Reported measurements

composition, source, Pockels coefficient [pm/V]
"KNbO3 (at 632.8 nm, mm2, r13, unclamped)", experimental, 34
"CdSe (at 3390 nm, r33)", experimental, 4.3